Q: What unit cell has been measured for Li3GaF6 (α, cryolite-related orthorhombic)?
A: a = 9.6 Å, b = 8.38 Å, c = 4.97 Å.

Task: give the experimental result for ZrS3 (ZrSe3 type, variant A).
Answer: unit cell a = 5.124 Å, b = 3.624 Å, c = 8.98 Å